formula	formation enthalpy (measured) [kcal/mol]
UAl3.970 (powder, 298 K)	-31.1